TmCl3(H2O)6 | measured | melting point 154 °C
VN | measured | melting point 2100 °C
Co0.57Al0.43 (Pm-3m, B2) | measured | melting point 1620 °C
Pb2B2O5 | measured | melting point 497 °C
SrYb2S4 (orthorhombic) | measured | melting point 1856 °C
WO2 (under N2) | measured | melting point 1550 °C
Pt0.892Rh0.108 | measured | melting point 1823 °C
XeF2 (solid) | measured | melting point 130 °C